Measured properties

composition & method & unit cell \\
\hline
Ca(OH)2 (P-3m1, CdI2 type (C6)) & experiment & a = 3.58 Å \\
HgGa2S4 (I-4) & experiment & a = 5.49 Å \\
LaCrO3 (cubic, at transition to cubic, 1500 K) & experiment & a = 3.92 Å \\
(NbO)2P4O13 & experiment & a = 6.586 Å, b = 8.4 Å, c = 10.842 Å \\
MoB (δ, tetragonal) & experiment & a = 3.105 Å \\
Co2ZrSn (Fm-3m, powder, AlCu2Mn type) & experiment & a = 6.233 Å \\
NdB6 (Pm-3m, CaB6 type (D21)) & experiment & a = 4.11 Å \\
Al (fcc, with equilibrium trace of dissolved Fe) & experiment & a = 4.049 Å \\